compound	unit cell (lab-measured)
Ce (α (collapsed cubic close-packed), 90 K)	a = 4.82 Å